According to lab measurements, ReF6 has a melting point of 18.5 °C. In the laboratory, I (triple point) shows a melting point of 113.6 °C. In the laboratory, In (I4/mmm, tetragonal) shows a melting point of 156.4 °C. According to lab measurements, YBa2Cu3O7 (incongruent, approximate, oxygen-deficient O7-x) has a melting point of 1000 °C. In the laboratory, RbAg4I5 (incongruent, approximate) shows a melting point of 230 °C. In the laboratory, CdO shows a melting point of 1400 °C. In the laboratory, U5Sn4 (congruent) shows a melting point of 1500 °C. In the laboratory, Sm2O3 (in He, H2 or vacuum) shows a melting point of 2300 °C. According to lab measurements, Mo2B5 (incongruent) has a melting point of 2200 °C. In the laboratory, VO2F shows a melting point of 300 °C. In the laboratory, NbC (fcc) shows a melting point of 3610 °C. In the laboratory, SrSO4 (Pnma, celestite) shows a melting point of 1600 °C. According to lab measurements, Pb3Sc2WO9 (perovskite, incongruent) has a melting point of 970 °C. In the laboratory, BeBr2 (orthorhombic) shows a melting point of 508 °C. In the laboratory, KAlO2 shows a melting point of 1900 °C. In the laboratory, ZnCrO4 shows a melting point of 316 °C.